Experimental results

## Be2SiO4 (R-3, phenacite, mean of tetrahedron, for Si-O)
Measured results
bond length: 1.6 Å

## Ni56Nb44 (amorphous, for Ni-Nb)
Measured results
bond length: 2.6 Å